Measured properties

| formula | unit cell, experimental |
|---|---|
| Ag7Yb2 (Ag7Ca2 type, hexagonal) | a = 5.498 Å, c = 14.059 Å |
| Ca2MgSi2O7 (P-421m, akermanite) | a = 7.835 Å, c = 5.01 Å |